composition	elastic constant C11 (experimental) [GPa]
LiNbO3 (trigonal 3m, 298 K)	203
N2 (Pa-3, α, 10 K)	2.8
Ti0.29V0.71 (Im-3m, bcc, 300 K)	200.8
SiO2 (amorphous, fused silica, 298 K)	78.5
Ge (298 K)	124
SiO2 (α-quartz, adiabatic, constant field, 298 K)	86.8
RbAl(SO4)2(H2O)12 (298 K)	25.35
Na2Al2Si3O10(H2O)2 (natrolite)	71.6
(NH4)H2PO4 (tetragonal)	68.5
Ag0.92In0.08	116.6
RbBr (260 K)	32.57
Pd (adiabatic, 0 K)	234.1
Al2Gd	161
Pb5(SiO4)(VO4)2 (hexagonal, 293 K)	77
Gd (P63/mmc, α, close-packed hexagonal, 300 K)	67.83
Li2SO4(H2O)	54.9
HgS (β, 300 K)	81.3
Ar (Fm-3m, fcc, 0 K)	4.39
InAs (cubic, adiabatic, 298 K)	83
CsBr (Pm-3m, CsCl structure, adiabatic, 298 K)	31
InSb	66.7
SrO (Fm-3m, rock salt)	160.1
KH2PO4 (I-42d, constant electric field, 298 K)	71.7
TlBr (cubic, 298 K)	37.6